Experimental results

GdNi | experimental | saturation moment per atom 3.7 μB